Measured properties

When Ba2NaNb5O15 (at 532.1 nm, orthorhombic, least principal value, 298 K) is measured, the refractive index is 2.2502.

Researchers measured Al2O3 (at 546.1 nm, in the basal plane, 300 K) and found that its refractive index is 1.771.

When PbWO4 (I41/a, at 589 nm, stolzite, greatest principal value) is measured, the refractive index is 2.27.

When Si (infrared window material) is measured, the refractive index is 3.4.

When Pb0.76Sn0.24Te (long-wavelength index) is measured, the refractive index is 7.

Researchers measured Ba(ClO3)2(H2O) (C2/c, at 589 nm, monoclinic, middle principal value) and found that its refractive index is 1.58.

When SiO2 (amorphous, film, at 1600 nm, evaporated) is measured, the refractive index is 1.445.

When CsNO3 (at 589 nm, hexagonal, in the basal plane, 298 K) is measured, the refractive index is 1.55.

Researchers measured MgF2 (at 60 nm, along c) and found that its refractive index is 0.894.

When ZnS (at 633 nm, hexagonal, in the basal plane) is measured, the refractive index is 2.35.

When CaMgSi2O6 (at 589 nm, diopside, natural gem, least principal value) is measured, the refractive index is 1.68.

Researchers measured KAl(SiO3)2 (at 589 nm) and found that its refractive index is 1.508.